BeO (ceramic, 99.5% beryllia, 298 to 573 K) by measurement -> linear thermal expansion coefficient 7.5 10⁻⁶/K
SiO2 (amorphous, 213 to 293 K) by measurement -> linear thermal expansion coefficient 0.35 10⁻⁶/K
I (83 to 290 K) by measurement -> linear thermal expansion coefficient 83.7 10⁻⁶/K
Eu2O3 (cubic, 298 K) by measurement -> linear thermal expansion coefficient 8.5 10⁻⁶/K
Ru (hexagonal, in the basal plane, 323 K) by measurement -> linear thermal expansion coefficient 5.9 10⁻⁶/K
Mo (130 K) by measurement -> linear thermal expansion coefficient 3.47 10⁻⁶/K
Al2O3 (ceramic, 99.8% Al2O3, 0.2% MgO, 96% dense, 293 to 473 K) by measurement -> linear thermal expansion coefficient 6.2 10⁻⁶/K
SiC (below 500 C) by measurement -> linear thermal expansion coefficient 3.8 10⁻⁶/K